Values from experiment

Sr3Fe2O6.90 by measurement -> Néel temperature 130 K
In2Cu2O5 (Pna21, powder, 1% Er probe added) by measurement -> Néel temperature 29 K
Dy5Ge2Si2 (Pnma, polycrystal, orthorhombic) by measurement -> Néel temperature 57 K
CuFeS2 by measurement -> Néel temperature 815 K
Co3O4 (spinel) by measurement -> Néel temperature 33 K
NaMnSb (P4/nmm, PbFCl type) by measurement -> Néel temperature 380 K
FeF3 by measurement -> Néel temperature 363 K
HoCoSi2 (Cmcm, CeNiSi2 type) by measurement -> Néel temperature 6.3 K